Measured properties

Nb (Im-3m, bcc) | measured | cohesive energy 7.47 eV per atom
Ca (heat of sublimation to atoms) | measured | cohesive energy 1.8 eV per atom
V (standard sublimation enthalpy) | measured | cohesive energy 5.34 eV per atom
Mn (heat of sublimation at 298 K, 298 K) | measured | cohesive energy 3.02 eV per atom
Sr (heat of sublimation to atoms) | measured | cohesive energy 1.7 eV per atom
Y (heat of atomization) | measured | cohesive energy 4.47 eV per atom
Nb (sublimation energy) | measured | cohesive energy 7.47 eV per atom
TiH2 | measured | cohesive energy 3.59 eV per atom
Tm (0 K) | measured | cohesive energy 2.6 eV per atom
SrF2 | measured | cohesive energy 5.3 eV per atom
I (sublimation enthalpy at 298 K, 298 K) | measured | cohesive energy 1.107 eV per atom
Al | measured | cohesive energy 3.389 eV per atom
Cs (sublimation energy) | measured | cohesive energy 0.827 eV per atom
Mo (sublimation energy) | measured | cohesive energy 6.81 eV per atom
Bi2Te3 | measured | cohesive energy 2.34 eV per atom
Eu (standard sublimation enthalpy) | measured | cohesive energy 1.85 eV per atom